composition, source, isomer shift [mm/s]
"CeFe4B4 (R1+eFe4B4 tetragonal (eta phase), relative to iron at room temperature; approximate formula, slight rare-earth excess, for Fe, 300 K)", measured, 0.01
"Mg0.914Fe0.076Al1.999O4 (Fd-3m, spinel, vs room-temperature alpha-iron; Fe2+, smaller-splitting doublet; quenched from 1000 C, for Fe, 295 K)", measured, 0.93
"SrFe9Cr3O19 (4f2 site, relative to Rh, paramagnetic, for Fe, 800 K)", measured, -0.14
"Ir (193Ir, against Os source, for Ir, 4.2 K)", measured, 0.6